Experimental results

In the laboratory, Ti (hexagonal) shows a Debye temperature of 342 K. In the laboratory, Pb (low-temperature limit T to 0, from elastic data, elastic) shows a Debye temperature of 105 K. In the laboratory, Rb (at T about half the Debye temperature, calorimetric) shows a Debye temperature of 60 K. In the laboratory, Nb0.9Ta0.1 shows a Debye temperature of 271 K.